Laboratory data

According to lab measurements, Y3Al5O12 (Er-doped) has a refractive index of 1.83. According to lab measurements, Be2SiO4 (at 589 nm, greatest principal value) has a refractive index of 1.67. According to lab measurements, In0.53Al0.11Ga0.36As (film, at 1500 nm) has a refractive index of 3.48. In the laboratory, InP (at 590.4 nm, 740 K) shows a refractive index of 3.7025. According to lab measurements, Al2O3 (film, at 600 nm, γ) has a refractive index of 1.631. In the laboratory, As2O3 (P21/c, at 589 nm, claudetite, anisotropic crystal) shows a refractive index of 1.92. In the laboratory, AgBr (at 589 nm, cubic) shows a refractive index of 2.253. In the laboratory, Nd(NO3)3(H2O)6 (at 589 nm, least principal value) shows a refractive index of 1.475. In the laboratory, CsCl (at 300 nm, cubic, 298 K) shows a refractive index of 1.712. In the laboratory, Zn4Si2O7(OH)2(H2O) (at 589 nm, hemimorphite, greatest principal value) shows a refractive index of 1.633. According to lab measurements, TiO2 (electronic long-wavelength limit, extrapolated from dispersion, along c) has a refractive index of 2.683. In the laboratory, KAlSi3O8 (at 643 nm, sanidine, least principal value) shows a refractive index of 1.5184. According to lab measurements, CaMg3(CO3)4 (R32, at 589 nm, huntite, in the basal plane) has a refractive index of 1.622. In the laboratory, CuSO4(H2O)5 (P-1, at 589 nm, chalcanthite, greatest principal value) shows a refractive index of 1.546. According to lab measurements, BaSiO3 (at 486.1 nm, orthorhombic, middle principal value) has a refractive index of 1.684. In the laboratory, Li2SO4 (at 589 nm, middle principal value) shows a refractive index of 1.465. In the laboratory, Li4SiO4 (at 589 nm, least principal value) shows a refractive index of 1.594. According to lab measurements, BaSi2Al2O8 (at 589 nm, celsian, middle principal value) has a refractive index of 1.593. In the laboratory, Na7(PO4)2F(H2O)19 (at 535 nm) shows a refractive index of 1.4545. In the laboratory, NaCl (Fm-3m, rock salt) shows a refractive index of 1.53. In the laboratory, Mg0.23Zn0.77O (film, at 636 nm, hexagonal, on quartz substrate) shows a refractive index of 1.866. In the laboratory, CaF2 (Fm-3m, at 193 nm, fluorite) shows a refractive index of 1.5018. In the laboratory, C (Fd-3m, at 10000 nm, diamond) shows a refractive index of 2.4. In the laboratory, Rb2Co(SO4)2(H2O)6 (at 656 nm, least principal value) shows a refractive index of 1.4834.